composition	superconducting temperature (measured) [K]
Nb3Sn0.35Sb0.65 (Pm-3n, Cr3Si type)	10.5
Ba0.1La1.9CuO4 (Ba content approximate)	35
Hg (solid, zero magnetic field)	4.15
Bi4O4S3 (polycrystal, onset)	8.6